Experimental results

composition	diffusion prefactor D0 (experimental) [cm²/s]
Fe0.97Sb0.03 (chemical diffusion, for Sb, 973 to 1223 K)	0.0093
Ar (solid, for Ar, 78 K)	350
Au0.35Ni0.65 (polycrystal, for Ni)	0.005
SiO2 (amorphous, for O)	2e-09
Mg2SiO4 (olivine, O1 site, for O, 1423 to 1873 K)	0.0001
Nb (for Nb)	1
Ag0.869Cd0.131 (for Cd, 795 to 1140 K)	0.218
Ti (polycrystal, β, first (high-Q) term of two-exponential fit, for Sn, 1226 to 1868 K)	9.5
Si (intrinsic, inert-ambient term, for P)	3.62
CdS (for In, in the basal plane, 923 to 1203 K)	10
NaF (for Na, 823 to 923 K)	16
Ta (Im-3m, bcc, for O)	0.0105
Ti (alpha, for Ni, in the basal plane, 877 to 1100 K)	0.054
W0.933Re0.067 (for C)	0.00224
CdS (for Ag, 723 to 873 K)	0.007
SiC (with activation energy 4.9 eV, for Al)	0.2
Fe (γ (fcc), for C)	0.21
Al2O3 (ceramic, for H, 1473 to 1723 K)	0.00011
KBr (powder, for Ag, 423 to 473 K)	7.14
ZnO (for Zn, 1180 to 1430 K)	30
Pb0.948Tl0.052 (for Tl, 479 to 596 K)	0.364
Pd0.8Ag0.2 (for H)	0.0034
Zn (dilute, for Au, along c, 588 to 688 K)	0.97
Ti (Im-3m, polycrystal, β, higher-energy term of two listed, for Sn, 1223 to 1873 K)	10
Cu0.747Zn0.253 (chemical interdiffusion, for Zn, 1043 to 1193 K)	0.032
Ge (for Li, 423 to 873 K)	0.0025
Al (for Fe, 823 to 909 K)	135
GaAs (with Q = 2.7 eV, for Sn)	0.035
Zn0.986Ag0.014 (for Zn, in the basal plane, 593 to 688 K)	0.26
Cu0.798Sn0.202 (β, for Cu, 813 to 1008 K)	0.018
PbS (n-type, excess Pb at least 1e18 cm-3, for Pb, 773 to 1073 K)	2.6e-05
Al2O3 (for O, 1873 to 2053 K)	1900